{"formula": "WOCl4 (tetragonal, 298 K)", "source": "lab-measured", "formation enthalpy [kJ/mol]": -671.1}
{"formula": "TiSi (298 K)", "source": "lab-measured", "formation enthalpy [kJ/mol]": -164.6}
{"formula": "CdCl2(H2O)2.5", "source": "lab-measured", "formation enthalpy [kJ/mol]": -1132.7}
{"formula": "BeCl2 (298 K)", "source": "lab-measured", "formation enthalpy [kJ/mol]": -490.8}
{"formula": "TlSCN (298 K)", "source": "lab-measured", "formation enthalpy [kJ/mol]": 28}
{"formula": "BiSe (298.15 K)", "source": "lab-measured", "formation enthalpy [kJ/mol]": -46.1}
{"formula": "MgSiO3 (enstatite, 298 K)", "source": "lab-measured", "formation enthalpy [kJ/mol]": -1545}
{"formula": "Mg3(PO4)2 (farringtonite, 298 K)", "source": "lab-measured", "formation enthalpy [kJ/mol]": -3780.7}
{"formula": "SiI4 (298 K)", "source": "lab-measured", "formation enthalpy [kJ/mol]": -199.2}
{"formula": "TiCl3 (α, 298 K)", "source": "lab-measured", "formation enthalpy [kJ/mol]": -721}
{"formula": "Co3O4 (298 K)", "source": "lab-measured", "formation enthalpy [kJ/mol]": -866.1}
{"formula": "Zn(NO3)2(H2O)6 (Pna21, 298 K)", "source": "lab-measured", "formation enthalpy [kJ/mol]": -2306}